Reported measurements

formula, source, elastic constant C11 [GPa]
"Kr (Fm-3m, fcc, 10 K)", lab-measured, 5.14
"Ti (hexagonal, adiabatic, 298 K)", lab-measured, 162
Y, lab-measured, 75
"Tl2Cd2(SO4)3 (P213, I (cubic))", lab-measured, 78
"Be3Al2Si6O18 (P6/mcc, beryl, adiabatic)", lab-measured, 280
"Mg (extrapolated to 0 K, 0 K)", lab-measured, 63
Fe (α (ferrite)), lab-measured, 237
"FeS2 (Pa-3, pyrite, 298 K)", lab-measured, 381.8
"U (orthorhombic, 298 K)", lab-measured, 215
"SiO2 (α-quartz, approximately constant field)", lab-measured, 86.6
"C (graphite, in the basal plane)", lab-measured, 1060
Mo (293 K), lab-measured, 441